Experimental results

composition & method & elastic constant C44 [GPa] \\
\hline
Al2O3 (R-3c, corundum, adiabatic) & experiment & 147 \\
Sr(NO3)2 (cubic, 293 K) & experiment & 16 \\